Laboratory data

compound & method & second-harmonic coefficient [pm/V] \\
\hline
KB5O8(H2O)4 (at 1064 nm, orthorhombic, d31) & experiment & 0.0456 \\
LiGaO2 (at 1064.2 nm, d33, magnitude; sign opposite to d32; relative to KDP d36) & experiment & 0.566 \\
Ba6Ti2Nb8O30 (at 1064 nm, tetragonal, d33) & experiment & 13.2 \\
ZnO (at 1058 nm, hexagonal, d31) & experiment & 1.76 \\